Measured properties

composition, source, diffusion prefactor D0 [cm²/s]
"Zr (polycrystal, for Fe, 1218 to 1518 K)", measured, 0.00447
"Zr (Im-3m, polycrystal, β, for V, 1143 to 1473 K)", measured, 0.00759
"AgCl (for Cl, 598 to 716 K)", measured, 130
"KBr (Fm-3m, NaCl structure, for K, 743 to 1003 K)", measured, 0.01